Experimental results

## GaAs (for Ag)
Measured results
activation energy of diffusion: 0.33 eV

## LiTaO3 (Y-cut, vapor source, for Zn, along c)
Measured results
activation energy of diffusion: 2.21 eV

## Si (singly negative defect contribution to intrinsic diffusivity, for Sb)
Measured results
activation energy of diffusion: 4 eV

## Al (Fm-3m, fcc, for Al)
Measured results
activation energy of diffusion: 1.33 eV

## Ge (interstitial, for Ag, 973 to 1173 K)
Measured results
activation energy of diffusion: 1 eV

## U (Cmcm, polycrystal, α, volume diffusion, alpha-phase range, for U)
Measured results
activation energy of diffusion: 1.83 eV

## Co (for Co, 1377 to 1679 K)
Measured results
activation energy of diffusion: 2.9358 eV

## TiN (film, dc magnetron sputtered 50 nm film, for In)
Measured results
activation energy of diffusion: 2.5 eV

## Cu (bulk (lattice) self-diffusion, for Cu)
Measured results
activation energy of diffusion: 2.1 eV

## Ge (for Fe, 1048 to 1203 K)
Measured results
activation energy of diffusion: 1.1 eV

## Ge (for O)
Measured results
activation energy of diffusion: 2.08 eV

## Cu2O (at oxygen pressure 5e-4 atm, for O, 1085 to 1316 K)
Measured results
activation energy of diffusion: 1.45 eV